tetraindium triselenide (In₄Se₃)
Bandgap: 0.65 eV

Se (hexagonal)
Bandgap: 1.8 eV